{"formula": "ZrO2 (Fm-3m, cubic C1, slightly distorted lattice)", "source": "measured", "density [g/cm³]": 6.27}
{"formula": "NiCO3 (R-3c, calcite type)", "source": "measured", "density [g/cm³]": 4.39}
{"formula": "TeO3 (R-3c)", "source": "measured", "density [g/cm³]": 6.21}
{"formula": "Mn3(PO4)2(H2O)3 (reddingite)", "source": "measured", "density [g/cm³]": 3.102}
{"formula": "KAl2(PO4)2(OH)(H2O)4 (minyulite, specific gravity)", "source": "measured", "density [g/cm³]": 2.45}
{"formula": "Cd3As2 (300 K)", "source": "measured", "density [g/cm³]": 6.25}
{"formula": "HIO3 (α)", "source": "measured", "density [g/cm³]": 4.6}
{"formula": "GeS2 (Fdd2, orthorhombic)", "source": "measured", "density [g/cm³]": 3.01}
{"formula": "In2Te3 (F-43m, B3)", "source": "measured", "density [g/cm³]": 5.78}
{"formula": "Co(ClO4)2 (R-3m)", "source": "measured", "density [g/cm³]": 2.95}
{"formula": "MoBr2 (amorphous, 290.65 K)", "source": "measured", "density [g/cm³]": 4.88}
{"formula": "Ba (293 K)", "source": "measured", "density [g/cm³]": 3.61}
{"formula": "YVO4 (I41/amd, zircon, calculated from X-ray cell)", "source": "measured", "density [g/cm³]": 4.25}
{"formula": "GdAlO3 (perovskite)", "source": "measured", "density [g/cm³]": 7.44}
{"formula": "TlF (277 K)", "source": "measured", "density [g/cm³]": 8.23}
{"formula": "Fe3B7O13Cl (R3c, congolite)", "source": "measured", "density [g/cm³]": 3.44}
{"formula": "Fe2ZnO4", "source": "measured", "density [g/cm³]": 5.34}
{"formula": "NaCl (initial density of shock specimen)", "source": "measured", "density [g/cm³]": 2.15}
{"formula": "CaB3O4(OH)3(H2O) (colemanite, specific gravity)", "source": "measured", "density [g/cm³]": 2.42}
{"formula": "Na0.8Ca0.2Al1.2Si2.8O8 (oligoclase, from specific gravity)", "source": "measured", "density [g/cm³]": 2.64}
{"formula": "NH4H2PO4 (I-42d, H2_2 tetragonal)", "source": "measured", "density [g/cm³]": 1.803}
{"formula": "CaSiO3 (wollastonite, X-ray density, as specific gravity)", "source": "measured", "density [g/cm³]": 2.96}
{"formula": "V3Si (specific gravity)", "source": "measured", "density [g/cm³]": 5.74}
{"formula": "Cu9S8 (yarrowite, from X-ray cell)", "source": "measured", "density [g/cm³]": 4.89}